Measured properties

When CoFe2O4 (self-diffusion, for Co, 1453 K) is measured, the diffusion coefficient is 4.4e-11 cm²/s.
Researchers measured Nd2NiO4 (K2NiF4 type, tracer D*, oxygen-excess (4+delta), for O, 973 K) and found that its diffusion coefficient is 5e-08 cm²/s.
Researchers measured Ag0.5Au0.5 (tracer self-diffusion in homogeneous alloy, for Au, 1273 K) and found that its diffusion coefficient is 3.2e-09 cm²/s.
Researchers measured CaAl2Si4O12(H2O)6 (chabazite, for H2O, 298 K) and found that its diffusion coefficient is 1.3e-07 cm²/s.
When Al (for Ni, 698 K) is measured, the diffusion coefficient is 5.2e-11 cm²/s.
When SiO2 (amorphous, film, high As concentration, in argon, for As, 1373 K) is measured, the diffusion coefficient is 3.5e-15 cm²/s.
When Fe0.91O (wüstite, self-diffusion (tracer) coefficient, for Fe, 1273 K) is measured, the diffusion coefficient is 3.6e-08 cm²/s.
When Zr (P63/mmc, α, random crystal orientation, for Au, 1113 K) is measured, the diffusion coefficient is 1.3e-11 cm²/s.
When Co0.311Ni0.656Fe0.033 (fcc, main ternary interdiffusion coefficient, Fe solvent-fixed frame, for Co, 1588 K) is measured, the diffusion coefficient is 6.1e-10 cm²/s.
When La2Ni0.9Co0.1O4 (K2NiF4 type, tracer D*, oxygen-excess (4+delta), for O, 973 K) is measured, the diffusion coefficient is 2.5e-08 cm²/s.
When Ni0.375Fe2.625O4 (spinel, self-diffusion, in air, for Fe, 1593 K) is measured, the diffusion coefficient is 4e-08 cm²/s.
Researchers measured Fe (α, for C, 773 K) and found that its diffusion coefficient is 2.9e-08 cm²/s.
When Cu0.971In0.029 (intrinsic diffusion coefficient, for Cu, 1043 K) is measured, the diffusion coefficient is 1.65e-10 cm²/s.
Researchers measured Y (α, at 90% of melting temperature, for O) and found that its diffusion coefficient is 1.1e-05 cm²/s.
When TiO2 (P42/mnm, rutile, for O, along c, 1079 K) is measured, the diffusion coefficient is 3.2e-16 cm²/s.
Researchers measured La0.8Ca0.2FeO3 (perovskite, chemical diffusion, 0.1 bar O2, oxygen-deficient, for O, 973 K) and found that its diffusion coefficient is 8e-06 cm²/s.